| composition | standard entropy [J/(mol K)], lab-measured |
|---|---|
| Sn (298 K) | 51.18 |
| Cu2Te (298 K) | 134.8 |